In the laboratory, Ga0.92Al0.08As (film, 2e+15 carriers per cm³, n-type, S-doped, deuterium plasma passivated, Hall, 77 K) shows an electron mobility of 1680 cm²/(V s).